Measured properties

NaSbF4 by measurement -> monoclinic angle β 94.1 °
CePO4 (monazite) by measurement -> monoclinic angle β 103.5 °
Cu2Mg2(PO4)2(OH)2(H2O)5 (nissonite) by measurement -> monoclinic angle β 99.33 °
Na2Sr2Al2PO4F9 (bøggildite) by measurement -> monoclinic angle β 107.5 °
Ag3AsS3 (xanthoconite) by measurement -> monoclinic angle β 110 °
V2O4 (monoclinic) by measurement -> monoclinic angle β 122.6 °
Na2B8O13 by measurement -> monoclinic angle β 96.57 °
NaFeSO4F(H2O)2 (monoclinic) by measurement -> monoclinic angle β 113.32 °
Ca2Mg5Si8O22F2 (fluor-tremolite, tremolite type) by measurement -> monoclinic angle β 104.52 °
RbH2P by measurement -> monoclinic angle β 122 °
NbS2Br2 (monoclinic) by measurement -> monoclinic angle β 110.54 °
K2Mn(NH2)4 by measurement -> monoclinic angle β 105.94 °
Sm2(OH)4SO4(H2O)2 (powder) by measurement -> monoclinic angle β 90.208 °